| formula | melting point [°C], measured |
|---|---|
| B4C (mean value) | 2450 |
| Sn (body-centred tetragonal) | 232 |
| Mn11Si19 (incongruent) | 1160 |
| Mo (bcc) | 2610 |